Measured properties

- Na0.4606Bi0.4606Ba0.0588Sr0.02TiO3 (ceramic, perovskite, poled ceramic, 298 K): piezoelectric coefficient d33 (measured) 184 pC/N
- Ba0.92Ca0.08TiO3 (ceramic, tetragonal, textured ceramic, 97% texture, along [001]): piezoelectric coefficient d33 (measured) 207 pC/N
- PbMg0.2233Nb0.4467Ti0.33O3 (poled along [001], along [001]): piezoelectric coefficient d33 (measured) 2820 pC/N
- KB5O8(H2O)4 (orthorhombic): piezoelectric coefficient d33 (measured) 5.5 pC/N
- Li0.04(K0.5Na0.5)0.96NbO3: piezoelectric coefficient d33 (measured) 48 pC/N
- K0.4536Na0.4536Li0.0528Ag0.04Nb0.96Sb0.04O3 (ceramic, perovskite): piezoelectric coefficient d33 (measured) 195 pC/N
- Pb(Zn0.3067Nb0.6133Ti0.08)O3 ([001]-poled, along [001]): piezoelectric coefficient d33 (measured) 2890 pC/N
- Pb0.98La0.02(Zr0.65Ti0.35)0.995O3: piezoelectric coefficient d33 (measured) 150 pC/N
- LiNbO3: piezoelectric coefficient d33 (measured) 6.1 pC/N
- Bi0.43Pb0.57Sc0.43Ti0.57O3 (perovskite, weak field, poled, approximate, along [001]): piezoelectric coefficient d33 (measured) 1200 pC/N
- Sr0.53Ba0.47Nb2O6 (ceramic, tungsten bronze, textured 82%, RTGG): piezoelectric coefficient d33 (measured) 78 pC/N
- K0.5Na0.5NbO3 (undoped): piezoelectric coefficient d33 (measured) 70 pC/N
- Ba0.95Ca0.05TiO3 (ceramic, with Co addition): piezoelectric coefficient d33 (measured) 150 pC/N
- BaTiO3 (ceramic, poled ceramic, approximate average value): piezoelectric coefficient d33 (measured) 170 pC/N
- K0.5Na0.5NbO3 (ceramic, hot pressed, above 99% dense): piezoelectric coefficient d33 (measured) 160 pC/N
- (BiFeO3)0.71(BaTiO3)0.29 (ceramic, with 1.0% MnO2 added): piezoelectric coefficient d33 (measured) 140 pC/N
- KSr2Nb5O15 (ceramic, tungsten bronze, textured 99%, RMA): piezoelectric coefficient d33 (measured) 101 pC/N
- PbNb2O6 (ceramic, poled, parallel to polarization): piezoelectric coefficient d33 (measured) 80 pC/N
- PbNb2O6 (ceramic, poled, typical value): piezoelectric coefficient d33 (measured) 75 pC/N
- Pb0.99Mo0.01Zr0.62Ti0.37O3 (ceramic, sintered in oxygen, poled at 4 MV/m): piezoelectric coefficient d33 (measured) 108 pC/N
- Na0.5Bi0.5TiO3 (ceramic, rhombohedral perovskite): piezoelectric coefficient d33 (measured) 64 pC/N
- Pb(Mg0.24Nb0.48Ti0.28)O3 (perovskite, [011]-poled, polydomain, mm2 macroscopic symmetry, 298 K): piezoelectric coefficient d33 (measured) 860 pC/N
- BaTiO3 (ceramic, pressed and sintered, unimodal powder): piezoelectric coefficient d33 (measured) 230 pC/N
- Pb((Zn0.3333Nb0.6667)0.3Ti0.35Zr0.35)O3 (ceramic, perovskite): piezoelectric coefficient d33 (measured) 700 pC/N